Laboratory data

Experiment gives HgBa2Ca2Cu3O8 (approximate) a superconducting temperature of 134 K.